{"formula": "Cd (standard enthalpy of atomisation)", "source": "lab-measured", "cohesive energy [kJ/mol]": 112}